Values from experiment

Researchers measured Mo (polycrystal, desorption activation energy from mean surface lifetime, for Cl, 1470 to 1650 K) and found that its heat of adsorption is 4.1 eV.
When Si ((100) face, first-order desorption activation energy above 820 K, In 2P1/2 ground state, coverage up to 0.5 ML, for In) is measured, the heat of adsorption is 2.5 eV.